Experimental results

[measured] FeSiO3 (at 589 nm, orthoferrosilite, single value listed for anisotropic crystal): refractive index = 1.79
[measured] NaI (at 410 nm, Tl-doped, at emission peak): refractive index = 1.85
[measured] Ge (at 10600 nm): refractive index = 4.003
[measured] Ca3Si2O7(H2O)3 (at 589 nm, afwillite, least principal value): refractive index = 1.617
[measured] Ba0.67Sr0.33Nb2O6 (at 532.1 nm, along c): refractive index = 2.303
[measured] TiO2 (I41/amd, powder, anatase, pigment, mean index): refractive index = 2.55
[measured] SiO2 (amorphous, film, thermal oxide grown in pure oxygen): refractive index = 1.45
[measured] Bi12TiO20 (at 488 nm, sillenite): refractive index = 2.68
[measured] CaB2O4(H2O)6 (at 589 nm, middle principal value): refractive index = 1.511
[measured] Be3Al2Si6O18 (at 589 nm, beryl, flux-grown synthetic emerald, Cr-doped, along c): refractive index = 1.561
[measured] SiO2 (at 589 nm, alpha-quartz, along c): refractive index = 1.5533
[measured] LiNbO3 (average): refractive index = 2.31